Experimental results

NbN (cubic) was studied experimentally, and its unit cell equals a = 4.419 Å.
RbMnCrF6 (cubic) was studied experimentally, and its unit cell equals a = 10.26 Å.
NaHo(MoO4)2 (I41/a, scheelite) was studied experimentally, and its unit cell equals a = 5.197 Å, c = 11.298 Å.
MoSi2 (film, hexagonal h-MoSi2, crystallites in vacuum-annealed Mo-Zr-Si-B coating) was studied experimentally, and its unit cell equals a = 4.6 Å, c = 6.55 Å.
Cu (cF4, 298 K) was studied experimentally, and its unit cell equals a = 3.615 Å.
As measured, YBaSrCu3O7 (ceramic, orthorhombic distorted perovskite, oxygen content 7-y, y not determined; sintered in O2) is found to have a unit cell of a = 3.809 Å, b = 3.875 Å, c = 11.625 Å.
BaO (Fm-3m, NaCl type, 298 K) was studied experimentally, and its unit cell equals a = 5.539 Å.
NaFe3(SO4)2(OH)6 (R-3m, natrojarosite) was studied experimentally, and its unit cell equals a = 7.327 Å, c = 16.634 Å.